{"formula": "KTeF5", "source": "measured", "unit cell": "a = 4.735 Å, c = 11.287 Å"}
{"formula": "Pb3SeO5 (orthorhombic)", "source": "measured", "unit cell": "c = 5.745 Å"}
{"formula": "Tl2OF2 (Pm-3m, cubic perovskite)", "source": "measured", "unit cell": "a = 4.59 Å"}
{"formula": "GdCu0.67Ge1.33 (P6/mmm, AlB2 type)", "source": "measured", "unit cell": "a = 4.136 Å, c = 4.041 Å"}
{"formula": "(XeF5)(UF6) (orthorhombic)", "source": "measured", "unit cell": "a = 9.39 Å, b = 19.86 Å, c = 8.41 Å"}
{"formula": "TiOCl (FeOCl type)", "source": "measured", "unit cell": "a = 3.786 Å, b = 3.361 Å, c = 8.045 Å"}
{"formula": "MgGdZn (P-3m1, γ' hcp, precipitate in Mg alloy)", "source": "measured", "unit cell": "a = 3.2 Å"}
{"formula": "C (P63/mmc, A9 (graphite))", "source": "measured", "unit cell": "a = 2.464 Å, c = 6.711 Å"}
{"formula": "CoRh2S4 (Fd-3m, spinel)", "source": "measured", "unit cell": "a = 9.8 Å"}
{"formula": "K2Sb(AsO4)O2", "source": "measured", "unit cell": "a = 9.603 Å, b = 5.972 Å, c = 11.304 Å"}
{"formula": "PtSn2 (cF12)", "source": "measured", "unit cell": "a = 6.42 Å"}
{"formula": "BBr3 (P63/m, BCl3 type, 90 K)", "source": "measured", "unit cell": "a = 6.406 Å, c = 6.864 Å"}